[lab-measured] W (273 to 1073 K): volume thermal expansion coefficient = 14.2 10⁻⁶/K
[lab-measured] SiO2 (quartz): volume thermal expansion coefficient = 40 10⁻⁶/K